Measured properties

- Eu0.6Gd0.4FeO3 (against Eu2O3, for Eu, 298 K): isomer shift (measured) -0.29 mm/s
- FeOOH (for Fe, 298 K): isomer shift (measured) 0.36 mm/s
- Pt (relative to Au metal; 197Au in Pt host, for Au): isomer shift (measured) 1.2 mm/s
- DyCu4Al8 (relative to GdF3 source, 25.6 keV gamma-ray, for Dy, 4.1 K): isomer shift (measured) 1.5 mm/s
- GeTe (against ZnTe source, for Te, 77 K): isomer shift (measured) 0 mm/s
- Ba0.15La0.85CoO3 (relative to Fe; high-spin Fe3+ line, 57Co-doped sample as source, for Fe, 300 K): isomer shift (measured) 0.61 mm/s
- Fe75P6B19 (amorphous, average, relative to pure iron, for Fe, 298 K): isomer shift (measured) 0.16 mm/s
- SbCl5 (centre shift relative to SnO2 or CaSnO3 source, source and absorber both at 80 K, for Sb, 80 K): isomer shift (measured) -3.1 mm/s
- Sn2ClF3 (against alpha-Sn, for Sn, 80 K): isomer shift (measured) 1.3 mm/s
- FeNb0.8W0.2O4 (Fe3+ doublet, relative to Rh matrix, for Fe, 77 K): isomer shift (measured) 0.37 mm/s
- RuO2 (relative to Ru metal, for Ru): isomer shift (measured) -0.26 mm/s
- FeN0.105 (austenite (fcc), vs α-Fe at RT; Fe with 1 N in first shell, m in second; ordered-structure fit, for Fe): isomer shift (measured) 0.1 mm/s
- Fe3B7O13Br (powder, boracite, site B, against Rh(57Co) source at 4.2 K, for Fe, 13.2 K): isomer shift (measured) 1 mm/s
- Fe7C3 (film, relative to α-Fe; site with 184 kOe, for Fe, 298 K): isomer shift (measured) 0.28 mm/s
- Ni0.8Fe0.2H0.995 (fcc, relative to 57Co in Rh source at 4.2 K, for Fe, 4.2 K): isomer shift (measured) 0.41 mm/s
- Fe0.95O (wüstite, centre shift vs Fe, octahedral Fe2+, 48% component, model-dependent fit, for Fe, 298 K): isomer shift (measured) 0.93 mm/s
- Fe2O3 (hematite, relative to alpha-Fe, for Fe, 297 K): isomer shift (measured) 0.39 mm/s
- PbSnF4 (against alpha-Sn, for Sn, 80 K): isomer shift (measured) 1.2 mm/s
- KICl2 (127I, relative to I-, for I): isomer shift (measured) -0.74 mm/s
- I2Cl6 (129I, relative to ZnTe; at liquid nitrogen temperature, for I): isomer shift (measured) 3.5 mm/s
- Ni (against 310 stainless steel; dilute Fe solute in host, for Fe, 298 K): isomer shift (measured) 0.15 mm/s
- CuAgCdSnS4 (relative to BaSnO3 source, for Sn): isomer shift (measured) 1.3 mm/s
- SnHPO3 (relative to α-Sn, for Sn): isomer shift (measured) 1.1 mm/s
- Ba0.3Nd0.7CoO3 (pseudocubic, low-energy line, 57Co-doped sample as source, against 310 stainless steel, for Fe, 477 K): isomer shift (measured) -0.05 mm/s